Measured properties

formula & method & cohesive energy [kJ/mol] \\
\hline
Ne (solid, sublimation enthalpy) & experiment & 2.14 \\
Co (enthalpy of atomization at 298 K, 298 K) & experiment & 425 \\
Au (atomisation enthalpy at 298 K, from standard state, 298 K) & experiment & 369.4 \\
Rh (Fm-3m, fcc, enthalpy of formation of monatomic gas) & experiment & 556 \\
C (P63/mmc, graphite, sublimation enthalpy to C atoms) & experiment & 715 \\
Li & experiment & 158 \\
Pt (enthalpy of atomisation) & experiment & 565.3 \\
Ac (enthalpy of atomisation at 298 K, 298 K) & experiment & 406 \\
C (graphite, enthalpy of vaporization to atoms) & experiment & 717 \\
BaTe & experiment & 707 \\
Cu (fcc, enthalpy of formation of monatomic gas) & experiment & 337 \\
C (diamond, enthalpy of sublimation) & experiment & 715 \\
Zn (heat of sublimation) & experiment & 120 \\
Ni (enthalpy of atomization at 298 K, from standard state, 298 K) & experiment & 430.1 \\
B (enthalpy of atomization at 25 °C, 298 K) & experiment & 565 \\
Nb (atomisation enthalpy at 298 K, 298 K) & experiment & 721 \\
Nb (sublimation enthalpy to atoms at 298 K, 298 K) & experiment & 721.3 \\
Pr (enthalpy of formation of gaseous atoms, 298 K) & experiment & 355.6 \\
Zn (standard atomisation enthalpy) & experiment & 130 \\
Re (enthalpy of atomisation at 298 K, 298 K) & experiment & 791 \\
Te (enthalpy of atomization at 298.15 K, 298.15 K) & experiment & 196.7 \\
Cd (standard enthalpy of atomisation from the element's standard state, not 0 K energy) & experiment & 112 \\
Pr (heat of sublimation at 25 C, 298 K) & experiment & 355.6 \\
K (standard atomisation enthalpy at 298 K, 298 K) & experiment & 90 \\
Ca (fcc, atomization enthalpy at 298 K, 298 K) & experiment & 178.2 \\
Ag (atomisation enthalpy at 298 K from standard-state element, 298 K) & experiment & 284.9 \\
Pa (enthalpy of atomisation at 298.15 K, 298.15 K) & experiment & 607 \\
Ga & experiment & 275 \\
Na (sublimation enthalpy at 298.15 K, 298 K) & experiment & 108.4 \\
As (enthalpy of atomization at 298.15 K, 298.15 K) & experiment & 302.5 \\
In (atomization enthalpy at 25 C, 298 K) & experiment & 243.3 \\
Cu (atomization enthalpy at 25 C, 298 K) & experiment & 337.4 \\